Reported measurements

[measured] Co: saturation magnetisation = 1.9 T
[measured] Fe0.737Al0.097Si0.166: saturation magnetisation = 1 T